The conduction band of GeBi₄Te₇ lies 0.21 eV above its valence band. The conduction band of Sb2Se1.5Te1.5 lies approximately 0.09 eV above its valence band. KAgTeS₃'s bandgap is 2.4 eV. It takes approximately 0.46 eV to lift an electron across the bandgap of PbGd₂Te₄.